Experiment gives SiC (P63mc, 6H, n-type, linear fit in T, with Ni, 300 K) a Schottky barrier for electrons of 1 eV.
Experiments find that SiC (P63mc, 6H, with Ti) has a Schottky barrier for electrons of 0.97 eV.
Experiment gives MoS2 (exfoliated flake, with Ni) a Schottky barrier for electrons of 0.12 eV.
Experiment gives GaP (n-type, chemically etched surface, with Pt, 300 K) a Schottky barrier for electrons of 1.52 eV.
Experiments find that SrTiO3 (Nb-doped substrate, thin-film SrRuO3 contact, with SrRuO3, 120 K) has a Schottky barrier for electrons of 1.14 eV.
Experiments find that GaN (n+ GaN, conventionally cleaned, Au-capped Pt, effective barrier, ideality factor 1.6-1.8, with Pt) has a Schottky barrier for electrons of 0.81 eV.
Experiment gives Si (n-type, doping below 1e17 cm-3, with Pd2Si) a Schottky barrier for electrons of 0.74 eV.
Experiment gives GaAs ((110) face, n-type, laterally homogeneous, image-force lowering not corrected, with Au) a Schottky barrier for electrons of 0.98 eV.
Experiment gives Si ((111) face, thin interfacial oxide, Pt electrodeposited in depletion at -0.35 V (SCE), with Pt) a Schottky barrier for electrons of 0.775 eV.
Experiments find that SiC (P63mc, 6H, n-type, linear fit in T, with Co, 300 K) has a Schottky barrier for electrons of 0.97 eV.
Experiments find that CdTe (with Au, 300 K) has a Schottky barrier for electrons of 0.71 eV.
Experiments find that GaAs (transferred CVD graphene contact, zero bias, with C) has a Schottky barrier for electrons of 0.79 eV.
Experiments find that CdTe (n-type; average where reported values spread, with Pd, 300 K) has a Schottky barrier for electrons of 0.86 eV.
Experiment gives SiC (P63mc, (0001) face, 4H, epitaxial graphene contact grown on Si face, average of local values, with C) a Schottky barrier for electrons of 0.36 eV.
Experiments find that ZnS (vacuum cleaved, with Ti, 300 K) has a Schottky barrier for electrons of 1.1 eV.
Experiments find that GaAs (electroplated contact, with Au) has a Schottky barrier for electrons of 0.86 eV.
Experiment gives Si (n-type, low doping, with WSi2) a Schottky barrier for electrons of 0.67 eV.
Experiment gives Se (P21/c, α-monoclinic, with Ga) a Schottky barrier for electrons of 1.05 eV.
Experiments find that CdTe (low-resistivity n-type, with Al) has a Schottky barrier for electrons of 0.35 eV.
Experiment gives GaN (ion sputtered and annealed surface, with Ti) a Schottky barrier for electrons of 1.4 eV.
Experiment gives Ga2O3 (C2/m, film, β, n-type HVPE epilayer, before irradiation, ideality factor 1.13-1.21, with Ni, 300 K) a Schottky barrier for electrons of 1.13 eV.
Experiments find that SiC (F-43m, film, (100) face, 3C, grown on Si, with Co) has a Schottky barrier for electrons of 0.73 eV.
Experiment gives ZnO (chemically cleaned, air-exposed, with Au) a Schottky barrier for electrons of 0.645 eV.
Experiment gives CdTe (n-type; average where reported values spread, with Pt, 300 K) a Schottky barrier for electrons of 0.89 eV.